{"formula": "Fe63Al21Si16 (powder, partially ordered B2, unresolved doublet; ball milled 96 h, annealed 15 min at 1000 K, for Fe)", "source": "measured", "quadrupole splitting [mm/s]": 0.24}
{"formula": "SnO (amorphous, for Sn, 300 K)", "source": "measured", "quadrupole splitting [mm/s]": 1.7}
{"formula": "CaLaBa(Cu0.93Fe0.07)3O7 (P4/mmm, polycrystal, tetragonal, species B, Cu(2) quasi-octahedral plane site, aged 12 years, for Fe, 298 K)", "source": "measured", "quadrupole splitting [mm/s]": 0.49}
{"formula": "Co2SnO4 (Fd-3m, spinel, for Sn, 298 K)", "source": "measured", "quadrupole splitting [mm/s]": 0.8}
{"formula": "CsAuI3 (I4/mmm, distorted perovskite, Au(III) site, for Au)", "source": "measured", "quadrupole splitting [mm/s]": 1.7}
{"formula": "Ba6Fe8S15 (for Fe, 195 K)", "source": "measured", "quadrupole splitting [mm/s]": 0.71}
{"formula": "MgFeSiO4 (Pnma, powder, olivine, Fe2+ at M2, annealed at 800 C, for Fe, 573 K)", "source": "measured", "quadrupole splitting [mm/s]": 2.6}
{"formula": "Li1.10FeS2 (powder, Fe site 3, for Fe)", "source": "measured", "quadrupole splitting [mm/s]": 0.35}